{"formula": "Al2O3 (R-3c, sapphire, 2p, for Al)", "source": "experimental", "core-level binding energy [eV]": 74.1}
{"formula": "Ag (4p1/2, for Ag)", "source": "experimental", "core-level binding energy [eV]": 63.7}
{"formula": "Cu (3s, for Cu)", "source": "experimental", "core-level binding energy [eV]": 122.9}
{"formula": "KI (2p3/2, for K)", "source": "experimental", "core-level binding energy [eV]": 293.3}
{"formula": "Na (2p3/2, for Na)", "source": "experimental", "core-level binding energy [eV]": 30.65}
{"formula": "Ir (4f7/2, for Ir)", "source": "experimental", "core-level binding energy [eV]": 60.7}
{"formula": "HgF2 (5d, relative to vacuum, charging corrected, for Hg)", "source": "experimental", "core-level binding energy [eV]": 14.3}
{"formula": "TiO2 (P42/mnm, film, rutile, 2p1/2, nanorod film, slightly oxygen deficient, for Ti)", "source": "experimental", "core-level binding energy [eV]": 463.9}
{"formula": "ZrO2 (1s, C 1s set at 284.9 eV, for O)", "source": "experimental", "core-level binding energy [eV]": 529.9}
{"formula": "Si (2p, elemental Si under oxide film, for Si)", "source": "experimental", "core-level binding energy [eV]": 99.4}
{"formula": "CuInS2 (3d5/2, for In)", "source": "experimental", "core-level binding energy [eV]": 444.7}
{"formula": "Re (5s, for Re)", "source": "experimental", "core-level binding energy [eV]": 83}
{"formula": "C (graphite, 1s, for C)", "source": "experimental", "core-level binding energy [eV]": 284.3}
{"formula": "TiO2 (P42/mnm, film, rutile, Ti 2p3/2, Ti4+, C 1s at 284.6 eV, for Ti)", "source": "experimental", "core-level binding energy [eV]": 458.9}
{"formula": "Sr2RuO4 (3d3/2, bulk component, for Sr, 20 K)", "source": "experimental", "core-level binding energy [eV]": 134}
{"formula": "CaO (1s, C 1s set at 284.9 eV, for O)", "source": "experimental", "core-level binding energy [eV]": 529.8}